Values from experiment

By experiment, one obtains for GaAs (for Se, 1123 K) a diffusion coefficient of 5e-15 cm²/s.
Measurements on Al43Ni8.5Fe48.5 (bcc, ternary interdiffusion, main coefficient, Fe as solvent, solvent-fixed frame, for Al, 1277 K) yield a diffusion coefficient of 1.64e-10 cm²/s.
Measurements on Co0.66Fe2.34O4 (self-diffusion, depends on oxygen pressure, for Fe, 1453 K) yield a diffusion coefficient of 2.5e-09 cm²/s.
By experiment, one obtains for Cu (low Zn concentration, for Zn, 1000 K) a diffusion coefficient of 3.67e-11 cm²/s.
By experiment, one obtains for NiS (P63/mmc, NiAs type, for Ni, 1156 K) a diffusion coefficient of 1e-07 cm²/s.
By experiment, one obtains for Ti (β, approximate value, for Ti, 1198 K) a diffusion coefficient of 6e-10 cm²/s.
Measurements on Ag0.45Cu0.55I (for Cu, 613 K) yield a diffusion coefficient of 1.3e-05 cm²/s.
Measurements on Ag0.969Zn0.031 (for Ag, 1153 K) yield a diffusion coefficient of 2.41e-09 cm²/s.
By experiment, one obtains for Fe4N (self-diffusion, for N, 827 K) a diffusion coefficient of 7.9e-12 cm²/s.
Measurements on Fe0.5Al0.5 (for H, 298 K) yield a diffusion coefficient of 2.26e-06 cm²/s.
By experiment, one obtains for LiNi0.5Mn0.5O2 (film, apparent, during Li extraction, for Li) a diffusion coefficient of 7.44e-14 cm²/s.
Measurements on SiO2 (amorphous, literature values vary by orders of magnitude with concentration and ambient, for P, 1473 K) yield a diffusion coefficient of 2.9e-15 cm²/s.